Reported measurements

compound & method & elastic constant C12 [GPa] \\
\hline
Pt (cubic) & experiment & 250.7 \\
Li (cubic, 298 K) & experiment & 11.44 \\
Al2O3 (trigonal) & experiment & 163 \\
Al2O3 (sapphire, synthetic, 293 K) & experiment & 163.6 \\
GaAs (F-43m, zincblende) & experiment & 56.6 \\
CaSO4 (anhydrite, 298 K) & experiment & 16.5 \\
Ag0.3Zn0.7 (P63/mmc, hcp) & experiment & 65 \\
Hg2Cl2 (calomel, 293 K) & experiment & 17.2 \\